CdTe (acceptor, donor on Te site, for Cd vacancy-donor complex (A centre)) by measurement -> defect level above the valence band 0.15 eV
GaAs (acceptor, first ionization level (E1), for Cu) by measurement -> defect level above the valence band 0.15 eV